{"formula": "Ba1.14Mo8O16 (Mo2-Mo2', distorted cluster, for Mo-Mo)", "source": "experimental", "bond length [Å]": 2.56}
{"formula": "Au (for Au-Au, 298 K)", "source": "experimental", "bond length [Å]": 2.884}
{"formula": "LiFePO4 (Pnma, olivine, shortest of three distinct Li-O distances, for Li-O)", "source": "experimental", "bond length [Å]": 2.087}
{"formula": "Ga (α, for Ga-Ga)", "source": "experimental", "bond length [Å]": 2.49}
{"formula": "Mg5.53Fe1.47Si8O22(OH)2 (Pnma, anthophyllite, mean over T2B tetrahedron, for Si-O)", "source": "experimental", "bond length [Å]": 1.633}
{"formula": "ZnSe (P63mc, wurtzite, for Zn-Se)", "source": "experimental", "bond length [Å]": 2.45}
{"formula": "Fe2O3 (R-3c, hematite (α), for Fe-O, 298 K)", "source": "experimental", "bond length [Å]": 1.945}
{"formula": "MnO2 (β, for Mn-O)", "source": "experimental", "bond length [Å]": 1.87}
{"formula": "Mn2GeO4 (Imma, β, modified spinel, mean, for Ge-O)", "source": "experimental", "bond length [Å]": 1.77}
{"formula": "CaMg(CO3)2 (R-3, dolomite, for C-O)", "source": "experimental", "bond length [Å]": 1.287}
{"formula": "MgSO4(H2O)6 (shortest metal-oxygen distance in octahedron, for Mg-O)", "source": "experimental", "bond length [Å]": 2.044}
{"formula": "La2Ba2Cu2Ti2O11 (in-plane, approximate, for Cu-O)", "source": "experimental", "bond length [Å]": 1.97}
{"formula": "ZnSe (for Zn-Se)", "source": "experimental", "bond length [Å]": 2.43}
{"formula": "Sb (three nearest neighbours, for Sb-Sb)", "source": "experimental", "bond length [Å]": 2.91}
{"formula": "MgSO4(H2O) (shortest metal-oxygen distance in octahedron, for Mg-O)", "source": "experimental", "bond length [Å]": 2.024}
{"formula": "NiSO4(H2O) (shortest metal-oxygen distance in octahedron, for Ni-O)", "source": "experimental", "bond length [Å]": 2.02}
{"formula": "Se (α-monoclinic (red), average over Se8 ring, for Se-Se)", "source": "experimental", "bond length [Å]": 2.34}
{"formula": "Zn2Mo3O8 (average over MoO6 octahedron, for Mo-O)", "source": "experimental", "bond length [Å]": 2.017}
{"formula": "TlF3 (Pnma, YF3 type, average over 8 neighbours, for Tl-F)", "source": "experimental", "bond length [Å]": 2.28}
{"formula": "CaS (for Ca-S)", "source": "experimental", "bond length [Å]": 2.845}
{"formula": "MnBi (P63/mmc, low-temperature phase, NiAs type, for Mn-Mn)", "source": "experimental", "bond length [Å]": 3.05}
{"formula": "HoOCl (P4/nmm, PbFCl type, four M-O bonds, for Ho-O)", "source": "experimental", "bond length [Å]": 2.25}
{"formula": "SmOCl (P4/nmm, PbFCl type, for Sm-O)", "source": "experimental", "bond length [Å]": 2.296}
{"formula": "NaN3 (R-3m, β, for Na-N)", "source": "experimental", "bond length [Å]": 2.507}
{"formula": "PdS (for Pd-S)", "source": "experimental", "bond length [Å]": 2.33}
{"formula": "Ni3V2O8 (Cmce, powder, for Ni-O)", "source": "experimental", "bond length [Å]": 1.99}
{"formula": "Yb2SiO5 (C2/c, RE Oxy B type, monoclinic B2/b, mean over sixfold coordinated Yb(2) site, for Yb-O)", "source": "experimental", "bond length [Å]": 2.23}
{"formula": "AuSb2 (Pa-3, pyrite, for Au-Sb)", "source": "experimental", "bond length [Å]": 2.77}
{"formula": "La2MnCoO6 (Mn and Co share the site, Mn(Co)-O distance, for Mn-O)", "source": "experimental", "bond length [Å]": 1.973}
{"formula": "NbSe3 (P21/m, monoclinic, shortest metal-anion distance, for Nb-Se)", "source": "experimental", "bond length [Å]": 2.629}
{"formula": "Na2AlH3(P2O7)2 (shortest Na-O distance, for Na-O)", "source": "experimental", "bond length [Å]": 2.397}
{"formula": "FeF2 (P42/mnm, rutile, the other two bonds, for Fe-F)", "source": "experimental", "bond length [Å]": 1.993}